Reported measurements

composition	Néel temperature (measured) [°C]
Fe2O3 (haematite)	675
NiO (face centered cubic)	251.85
Fe2O3 (α, approximate)	680
Co3O4	-241
Fe2O3 (hematite, approximate)	680
BiFeO3 (rhombohedral perovskite, approximate)	367
FeOOH (α, goethite, approximate)	120
FeOOH (goethite, approximate, parasitic ferromagnetism)	120
Fe2O3 (α (haematite), single second-order magnetic order-disorder transition)	683
Cr0.944Fe0.051Mn0.005 (Cr-Fe5.5Mn0.5 taken as wt%)	50
Ho	-143
FeOOH (akaganeite (β))	26
Bi0.5La0.5FeO3 (powder)	400
Fe2O3 (α)	675
FeS1.14 (pyrrhotite, approximate; transition to paramagnetic state)	300
CrS	180